Measured properties

Q: What electron mobility has been measured for InAs (5.4e+17 carriers per cm³, n-type, donor-doped)?
A: 1.6 m²/(V s).

Task: give the experimental result for CdS (pure, 300 K).
Answer: electron mobility 0.034 m²/(V s)

Q: What electron mobility has been measured for Sn (intrinsic, semiconducting form of tin, 293 K)?
A: 0.2 m²/(V s).

Q: What electron mobility has been measured for AlAs (298 K)?
A: 0.03 m²/(V s).

Task: give the experimental result for PbTe (film, n-type epitaxial layer, electron concentration up to 3e16 cm-3, 77 K).
Answer: electron mobility 3 m²/(V s)

Q: What electron mobility has been measured for InAs0.8P0.2 (300 K)?
A: 1.2 m²/(V s).

Q: What electron mobility has been measured for InAs0.02Sb0.98 (6.4e+16 carriers per cm³, n-type, Hall, 298 K)?
A: 4.5 m²/(V s).

Task: give the experimental result for Pb0.97Eu0.03Te (film, n-type epilayer, below 10 K).
Answer: electron mobility 2 m²/(V s)

Task: give the experimental result for Hg0.786Cd0.214Te (9.7e+13 carriers per cm³, n-type, bulk electrons separated from interface electrons, Hall, 100 K).
Answer: electron mobility 7.7 m²/(V s)

Q: What electron mobility has been measured for PbS (Fm-3m, NaCl type, 77 K)?
A: 1.5 m²/(V s).

Q: What electron mobility has been measured for InSb (intrinsic, drift, 300 K)?
A: 7.8 m²/(V s).

Task: give the experimental result for In0.53Ga0.47As (77 K).
Answer: electron mobility 7 m²/(V s)

Task: give the experimental result for GaAs (film, n-type epitaxial layer, compensation ratio 0.77, 77 K).
Answer: electron mobility 8.9 m²/(V s)

Task: give the experimental result for Cd3As2 (2.5e+18 carriers per cm³, Hall, 77 K).
Answer: electron mobility 5.2 m²/(V s)

Q: What electron mobility has been measured for InAs (2.5e+16 carriers per cm³, n-type, ohmic (low field), 4.2 K)?
A: 2.5 m²/(V s).

Q: What electron mobility has been measured for HgTe0.4Se0.6 (F-43m, polycrystal, 7.1e+17 carriers per cm³, zincblende, Hall, 293 K)?
A: 1.18 m²/(V s).

Q: What electron mobility has been measured for InAs (film, 3.1e+15 carriers per cm³, 6.2 um MBE film on GaAs, peak near liquid-nitrogen temperature, 77 K)?
A: 5.173 m²/(V s).

Q: What electron mobility has been measured for Hg0.8Cd0.2Te (2.4e+14 carriers per cm³, n-type, Hall, 4.2 K)?
A: 95 m²/(V s).

Q: What electron mobility has been measured for ZnTe (298 K)?
A: 0.033 m²/(V s).

Task: give the experimental result for GaAs.
Answer: electron mobility 0.79 m²/(V s)

Q: What electron mobility has been measured for PbTe (film, 4e+18 carriers per cm³, n-type, undoped epitaxial layer, Hall, 77 K)?
A: 2 m²/(V s).

Q: What electron mobility has been measured for Si (298 K)?
A: 0.17 m²/(V s).

Task: give the experimental result for InAs (pure, 300 K).
Answer: electron mobility 3.3 m²/(V s)

Q: What electron mobility has been measured for PbSe (Fm-3m, NaCl type, 300 K)?
A: 0.15 m²/(V s).

Q: What electron mobility has been measured for ZnS (P63mc, wurtzite, highest value, Hall, 300 K)?
A: 0.02 m²/(V s).

Q: What electron mobility has been measured for Te (trigonal, 298 K)?
A: 0.09 m²/(V s).

Task: give the experimental result for PbTe (4.8e+17 carriers per cm³, n-type, Ag-doped, Hall, 77 K).
Answer: electron mobility 3.8 m²/(V s)

Q: What electron mobility has been measured for PbSe (Fm-3m, NaCl type, 77 K)?
A: 3 m²/(V s).

Task: give the experimental result for KBr (at liquid-helium temperature, ordinary purity, photoexcited carriers).
Answer: electron mobility 2.5 m²/(V s)